Cu2O (cubic) | experimental | elastic constant C11 121 GPa
RbBr (300 K) | experimental | elastic constant C11 32 GPa
LiBr (298 K) | experimental | elastic constant C11 39 GPa
KBr (Fm-3m, NaCl type, adiabatic, 298 K) | experimental | elastic constant C11 35 GPa
InSb (F-43m, zincblende, extrapolated to 0 K from 4.2 K, at 10 MHz, 0 K) | experimental | elastic constant C11 69 GPa
MgY (Pm-3m) | experimental | elastic constant C11 53 GPa
H2O (hexagonal ice) | experimental | elastic constant C11 13 GPa